Reported measurements

## K2S4(H2O)2 (298 K)
Experimental results
formation enthalpy: -258.7 kcal/mol

## Li2C2
Experimental results
formation enthalpy: -13.9 kcal/mol

## MoO2Cl2(H2O) (298 K)
Experimental results
formation enthalpy: -245.4 kcal/mol

## CoCl2 (CdCl2 type, 298 K)
Experimental results
formation enthalpy: -74.1 kcal/mol

## PbTe (298 K)
Experimental results
formation enthalpy: -17.5 kcal/mol

## K2B6O10 (polycrystal, 298 K)
Experimental results
formation enthalpy: -1107.4 kcal/mol

## UO3(H2O) (ε)
Experimental results
formation enthalpy: -366 kcal/mol

## CeZn4
Experimental results
formation enthalpy: -49 kcal/mol

## Hg(CN)2
Experimental results
formation enthalpy: 61.8 kcal/mol

## LiN3 (298 K)
Experimental results
formation enthalpy: 2.6 kcal/mol

## ScF3 (298 K)
Experimental results
formation enthalpy: -367 kcal/mol

## Co(NH3)6Cl2 (298 K)
Experimental results
formation enthalpy: -238 kcal/mol

## CdS
Experimental results
formation enthalpy: -35.7 kcal/mol

## PtBr2
Experimental results
formation enthalpy: -15 kcal/mol

## MnP (298 K)
Experimental results
formation enthalpy: -23 kcal/mol

## H3PO2 (298 K)
Experimental results
formation enthalpy: -145.5 kcal/mol

## Dy2O3 (body-centred cubic, 298.15 K)
Experimental results
formation enthalpy: -446.8 kcal/mol

## Mn3C (298 K)
Experimental results
formation enthalpy: -3.6 kcal/mol

## CsO2 (298 K)
Experimental results
formation enthalpy: -70.5 kcal/mol

## ThAl3 (298 K)
Experimental results
formation enthalpy: -26.7 kcal/mol

## ZnI2 (R-3m, CdCl2 type, 298 K)
Experimental results
formation enthalpy: -50 kcal/mol

## Mn2(SO4)3 (298 K)
Experimental results
formation enthalpy: -666.9 kcal/mol

## BaO2 (I4/mmm, CaC2 type, 298 K)
Experimental results
formation enthalpy: -150.5 kcal/mol

## B2O3 (298 K)
Experimental results
formation enthalpy: -306.1 kcal/mol